Values from experiment

composition & method & melting point [°C] \\
\hline
F2 (solid) & experiment & -219.52 \\